Bandgap
- CeIr3: 0 eV
- IrAs2: 1.0 eV
- Ti3Ir: 0 eV
- Ir3Th7: 0 eV
- CaIr2: 0 eV
- Na2IrO3: 0.42 eV